{"formula": "USi2 (I41/amd, ThSi2 type)", "source": "measured", "Vickers or Knoop hardness [GPa]": 6.86}
{"formula": "Gd2O3 (Ia-3, cubic, Mn2O3 type)", "source": "measured", "Vickers or Knoop hardness [GPa]": 4.71}
{"formula": "U2N3 (Ia-3, Mn2O3 type)", "source": "measured", "Vickers or Knoop hardness [GPa]": 4.46}
{"formula": "Cr7C3 (hexagonal)", "source": "measured", "Vickers or Knoop hardness [GPa]": 13.1}
{"formula": "Cr3Si (Pm-3n, A15)", "source": "measured", "Vickers or Knoop hardness [GPa]": 9.86}
{"formula": "ThSi2 (I41/amd, ThSi2 type)", "source": "measured", "Vickers or Knoop hardness [GPa]": 10.98}
{"formula": "Cr2O3 (R-3c, corundum)", "source": "measured", "Vickers or Knoop hardness [GPa]": 29}
{"formula": "ZrN (Fm-3m, rock salt)", "source": "measured", "Vickers or Knoop hardness [GPa]": 14.51}